Measured properties

| formula | Young's modulus [GPa], lab-measured |
|---|---|
| (Ni0.78P0.12B0.1)99Al1 (amorphous, melt-spun wire) | 125 |
| Ti2AlN (polycrystal, field-assisted sintered for 0.25 h, initial Al ratio 1.02, 298 K) | 252 |
| Pt0.678Rh0.322 (298 K) | 237.4 |
| TiC | 449 |
| SiO2 (α-quartz, along a) | 78 |
| C (Fd-3m, film, diamond, polycrystalline, 1.9 um thick on silicon) | 940 |
| Pd | 115 |
| Ni3Si | 139.3 |